[experimental] ThO2 (ceramic, cubic, 293 K): thermal conductivity = 10 W/(m K)
[experimental] Ca3Co4O9 (misfit-layered, 973 K): thermal conductivity = 3 W/(m K)
[experimental] Zn0.99Al0.01O (solution combustion sample, 863 K): thermal conductivity = 8 W/(m K)
[experimental] C60 (fullerene, 300 K): thermal conductivity = 0.4 W/(m K)
[experimental] Y2.85Yb0.15Al5O12 (Ia-3d, garnet, 5% Yb-doped YAG): thermal conductivity = 5.7 W/(m K)
[experimental] Al (Fm-3m, fcc, 298 K): thermal conductivity = 247 W/(m K)
[experimental] Bi2Te3 (film, lattice part, electronic part subtracted by Wiedemann-Franz with L = 1.5e-8 V2/K2, in film plane, 300 K): thermal conductivity = 0.85 W/(m K)
[experimental] CeO2 (1400 K): thermal conductivity = 1.2 W/(m K)
[experimental] MgO (ceramic, rough guide value, 673 K): thermal conductivity = 18 W/(m K)
[experimental] W (approximate, 298 K): thermal conductivity = 180 W/(m K)
[experimental] Si3N4 (ceramic, β, textured tape-cast, y direction of sheet, 5 mass% Y2O3 additive, annealed 2773 K, along y): thermal conductivity = 67 W/(m K)
[experimental] Cu5FeS4 (bornite, high-temperature phase, lattice part): thermal conductivity = 0.5 W/(m K)